Experimental results

composition & method & unit cell \\
\hline
PbS (Fm-3m, galena, synthetic, undoped) & experiment & a = 5.926 Å \\
CeCo0.89Ge2 (CeNiSi2 type) & experiment & a = 4.245 Å, b = 16.74 Å, c = 4.197 Å \\
Dy0.48Er0.32Gd0.2Co2 (F-43m, polycrystal, cubic C15 superstructure, superstructure cell, F-43m, 298 K) & experiment & a = 14.41 Å \\
Nd2Fe12Si2B (P42/mnm, 298 K) & experiment & a = 8.757 Å, c = 12.101 Å \\
NaBi (P4/mmm, tetragonally distorted CsCl (AuCu type)) & experiment & c = 4.8 Å \\
Li3TiS3 (cell with a doubled relative to the MX3 parent) & experiment & a = 11.1 Å \\
Al2PO4(OH)3 (augelite) & experiment & c = 5.075 Å \\
B (P42/nnm, tetragonal) & experiment & a = 8.75 Å, c = 5.075 Å \\
LiV2O4 (Fd-3m, spinel, 200 K) & experiment & a = 8.236 Å \\
K2S2O6 & experiment & a = 9.8 Å, c = 6.3 Å \\
CaC2 (CaC2 IV, cubic) & experiment & a = 5.889 Å \\
Cs2NiF6 (cubic) & experiment & a = 8.92 Å \\
TaSi2 (hexagonal, reaction layer in SiC/Ta/SiC diffusion-bonded joint) & experiment & a = 4.749 Å, c = 6.609 Å \\
ZrSe2 (P-3m1, CdI2 type) & experiment & a = 3.8 Å \\
CaTiSiO5 (powder, sphene (titanite), natural crystal) & experiment & a = 6.558 Å, b = 8.718 Å, c = 7.45 Å \\
LaNiBN (tetragonal) & experiment & c = 7.576 Å \\
Nb3Ge (Pm-3n, A15, neutron irradiated to 6.5e19 n/cm2, mostly amorphized) & experiment & a = 5.195 Å \\
TiO2 (I41/amd, anatase) & experiment & a = 3.776 Å, c = 9.486 Å \\
Li (bcc, 298 K) & experiment & a = 3.5 Å \\
AlB12 (α, 300 K) & experiment & a = 10.158 Å, c = 14.27 Å \\
Ca4MgAl4(PO4)6(OH)4(H2O)12 (montgomeryite) & experiment & a = 10.01 Å, b = 24.15 Å, c = 6.26 Å \\
Al74Pd21Mg5 (decagonal quasicrystal, period along tenfold axis, rounded, along c) & experiment & c = 16 Å \\
NiAs2 (pararammelsbergite, 298 K) & experiment & b = 5.838 Å \\
Fe4N (Pm-3m, Fe4N type) & experiment & a = 3.79 Å \\
ZnO (P63mc, film, wurtzite, doped with about 2.7 at.% Tb, sputtered, annealed at 800 C in Ar) & experiment & a = 3.25 Å \\
Ge38.86Sb7.14I7.14 (type I clathrate) & experiment & a = 10.85 Å \\
Cu11GeAsFe4S16 (renierite, tetragonal) & experiment & a = 10.6 Å, c = 10.45 Å \\
Ca9Na0.5(PO4)4.5(CO3)1.5(OH)2 (P63/m, apatite) & experiment & a = 9.389 Å, c = 6.902 Å \\
Ni2P (P-62m, Ni2P type, annealed at 880 C, multiphase sample) & experiment & a = 5.863 Å \\
Gd2Fe14B & experiment & a = 8.74 Å \\
YRu3B2 (P6/mmm, hexagonal CeCo3B2 type) & experiment & c = 3.028 Å \\
Er(OH)2Cl (1s monoclinic) & experiment & a = 6.14 Å, b = 3.6 Å, c = 6.61 Å \\